Reported measurements

formula & method & density [g/cm³] \\
\hline
Al2O3 (ceramic, 99% Al2O3 ceramic) & experiment & 3.9 \\
(NaPO3)3 (anhydrous) & experiment & 2.49 \\